[measured] Bi2O3: formation enthalpy = -564 kJ/mol